Experiments find that Ba(In0.5Sb0.5)O3 (Fm-3m, (NH4)3FeF6 type ordered perovskite) has a unit cell of a = 8.27 Å.

Experiment gives SiO2 (β-quartz) a unit cell of a = 5 Å.

Experiments find that Rb3CO3F (R-3c) has a unit cell of a = 7.76 Å, c = 17.41 Å.

Experiments find that K2AlF5 (P4/mmm, K2AlF5-1, Cs2MnF5 type, approximate, rounded value) has a unit cell of a = 5.97 Å, c = 3.7 Å.